Reported measurements

Pd0.9Pt0.1 (Pd K edge, Pd-Pt distance taken as equal, for Pd-Pd) by measurement -> bond length 2.74 Å
MnF4 (ZrCl4 type, shortest of the inequivalent bonds, for Mn-F) by measurement -> bond length 1.7 Å